Laboratory data

By experiment, one obtains for RbWF7 (cubic) a unit cell of a = 10.27 Å.
By experiment, one obtains for Pb6Bi4(SiO4)6 (P63/m, apatite) a unit cell of a = 9.75 Å, c = 7.25 Å.
Measurements on PdMnSb (F-43m, C1b) yield a unit cell of a = 6.231 Å.
By experiment, one obtains for Pd5AlI2 (I4/mmm) a unit cell of a = 4.052 Å, c = 19.559 Å.
By experiment, one obtains for LiTiO2 (LiFeO2 structure) a unit cell of a = 4.14 Å.
Measurements on Ce1.1Fe4B4 (298 K) yield a unit cell of a = 7.08 Å.
Measurements on Eu0.8Gd0.2FeO3 (orthorhombic, 298 K) yield a unit cell of a = 5.364 Å, b = 5.602 Å, c = 7.675 Å.
Measurements on HfFeGe (P-62m, ZrNiAl type) yield a unit cell of a = 6.558 Å, c = 3.721 Å.
By experiment, one obtains for AuLu (Pm-3m, CsCl type, 298 K) a unit cell of a = 3.495 Å.
Measurements on LiFePO4 (triphylite, setting with b longest) yield a unit cell of a = 6.016 Å, b = 10.392 Å, c = 4.721 Å.
By experiment, one obtains for Rh2P a unit cell of a = 5.516 Å.
By experiment, one obtains for In3Pb4Bi7S18 (monoclinic) a unit cell of a = 21.021 Å, b = 4.014 Å, c = 18.898 Å.